Laboratory data

| formula | linear thermal expansion coefficient [10⁻⁶/K], measured |
|---|---|
| Re (mean coefficient, 278 K) | 6.5 |
| Cr2O3 (773 K) | 8.4 |